When Ga2O3 (β, 298 K) is measured, the elastic constant C35 is 19 GPa.
Researchers measured LiAlSi2O6 (spodumene, 298 K) and found that its elastic constant C35 is -14 GPa.